Experiments find that ZrSe2 (P-3m1, CdI2 type) has a unit cell of c = 6.129 Å. Experiments find that CeC2 (I4/mmm, C11, CaC2 type) has a unit cell of a = 3.87 Å, c = 6.48 Å. Experiment gives Ba4Nd3Na3(PO4)6F2 (P-3, apatite) a unit cell of a = 9.786 Å, c = 7.281 Å. Experiments find that Y(BH4)3 (β (high-temperature, fcc)) has a unit cell of a = 11.008 Å. Experiment gives TbH3 (hexagonal, H/M 2.9-3.0) a unit cell of c = 6.658 Å. Experiment gives PaO (face-centred cubic) a unit cell of a = 4.961 Å. Experiments find that UIr4Al15 (P42/nmc, NdRh4Al15.4 type, 273 K) has a unit cell of a = 9.024 Å, c = 15.513 Å. Experiment gives Dy2Si2O7 (powder, type E (orthorhombic)) a unit cell of a = 13.727 Å, b = 5.03 Å, c = 8.205 Å.